Experiments find that Re (298 K) has a thermal conductivity of 47.96 W/(m K).
Experiment gives Cu6Sn5 a thermal conductivity of 34.1 W/(m K).
Experiments find that W (1773 K) has a thermal conductivity of 106 W/(m K).
Experiment gives Pb (99.998%, 300 K) a thermal conductivity of 35 W/(m K).